Laboratory data

Cu0.67Be0.33 (β, intrinsic diffusion, about 33 at% Be, for Be) by measurement -> activation energy of diffusion 121.5 kJ/mol
Ni (for Cr, 1400 to 1600 K) by measurement -> activation energy of diffusion 273 kJ/mol